Laboratory data

| composition | core-level binding energy [eV], experimental |
|---|---|
| Y (4s, for Y) | 46 |